Values from experiment

SmNi4In (F-43m, MgCu4Sn type) was studied experimentally, and its unit cell equals a = 7.08 Å. Pb(Mg0.5W0.5)O3 was studied experimentally, and its unit cell equals a = 4 Å. As measured, Ca5(SiO4)2(SO4) (ternesite, setting with c < a < b) is found to have a unit cell of c = 6.83 Å. As measured, KHSeO4 is found to have a unit cell of a = 8.69 Å, b = 10.05 Å, c = 19.47 Å. Pu (γ, face-centred orthorhombic, 506 K) was studied experimentally, and its unit cell equals a = 3.16 Å, b = 5.77 Å, c = 10.16 Å. YTe (Fm-3m, NaCl type, 298 K) was studied experimentally, and its unit cell equals a = 6.1 Å. As measured, ZnO (P63mc, powder, wurtzite, quenched from 1200 C, in ZnO/ZnFe2O4 mixture from natural sphalerite) is found to have a unit cell of a = 3.25 Å, c = 5.2 Å. As measured, NbN0.88 (Fm-3m, B1 (NaCl)) is found to have a unit cell of a = 4.38 Å. RhCr3 (Pm-3n, β A15, annealed 450 h at 1020 °C) was studied experimentally, and its unit cell equals a = 4.67 Å. Zr4Re2N (Fd-3m, eta (filled Ti2Ni type)) was studied experimentally, and its unit cell equals a = 12.32 Å. As measured, Ca(PO3)2 (β) is found to have a unit cell of a = 7 Å, b = 7.71 Å, c = 16.96 Å. As measured, NiAl3 (D0_20) is found to have a unit cell of a = 6.6 Å, b = 7.35 Å, c = 4.8 Å.